Laboratory data

As measured, ThB6 (Pm-3m, cubic, D2_1 type, 298 K) is found to have a formation enthalpy of -66 kcal/mol.